Reported measurements

formula & method & unit cell \\
\hline
Li2FeSiO4 (P2_1/n) & experiment & a = 6.284 Å \\
CsIO3 (Pm-3m, cubic perovskite type (E21)) & experiment & a = 4.67 Å \\
RbCuCl3 (γ, monoclinic, 4.2 K) & experiment & a = 11.932 Å, b = 6.844 Å, c = 12.244 Å \\
Po (Pm-3m, α, simple cubic, 293 K) & experiment & a = 3.345 Å \\
MgRh1.5Fe0.5O4 (Fd-3m, polycrystal, spinel) & experiment & a = 8.464 Å \\
Ho3F(Si3O10) (fluorthalenite type) & experiment & a = 7.309 Å, b = 11.117 Å, c = 10.378 Å \\
ZrS3 (monoclinic) & experiment & b = 3.6 Å \\
Nd2P6O18(H2O)12 & experiment & a = 9.149 Å, b = 11.693 Å, c = 11.959 Å \\
SmH3 (hcp) & experiment & a = 3.77 Å, c = 6.77 Å \\
Cs2KMoF6 (Fm-3m, powder, elpasolite) & experiment & a = 9.21 Å \\
Pb7Ca2Al12Si36O99(H2O)32 (maricopaite) & experiment & a = 19.43 Å, b = 19.7 Å, c = 7.54 Å \\
TiO2 (I41/amd, anatase, C-centred tetragonal cell, Z = 8) & experiment & a = 5.36 Å, c = 9.53 Å \\
SiO2 (orthorhombic) & experiment & a = 9.88 Å, b = 17.1 Å, c = 16.3 Å \\
Dy2Ti2O7 (Fd-3m) & experiment & a = 10.124 Å \\
YPO4 (I41/amd, xenotime, zircon type) & experiment & a = 6.885 Å, c = 5.982 Å \\
Ag2O (Pn-3m, film, cuprite type, oxide grown on silver anode in oxygen glow discharge) & experiment & a = 4.69 Å \\
ErBa2Cu3O7.02 (orthorhombic, 10 K) & experiment & a = 3.81 Å, b = 3.879 Å, c = 11.625 Å \\
ThZr2H7 (Fd-3m, cubic, spinel-type metal sublattice, composition ThZr2H7+x) & experiment & a = 9.124 Å \\
SeO2 (P42/mbc, C47) & experiment & a = 8.353 Å, c = 5.051 Å \\
U (β (tetragonal)) & experiment & a = 10.76 Å, c = 5.66 Å \\
TiNi (film, phase in multiphase electroexplosion-alloyed layer on steel) & experiment & a = 3.015 Å \\
Ni2P (P-62m, Fe2P type, annealed at 850 C) & experiment & a = 5.865 Å \\
U(SO4)2(H2O)4 & experiment & a = 14.674 Å, b = 11.093 Å, c = 5.688 Å \\
Ag2CdSiS4 (orthorhombic) & experiment & a = 7.939 Å, b = 6.791 Å, c = 6.527 Å \\